## CdSnAs2 (I-42d, chalcopyrite)
Measured results
band gap: 0.3 eV

## GaP (F-43m, zincblende, indirect, 300 K)
Measured results
band gap: 2.2 eV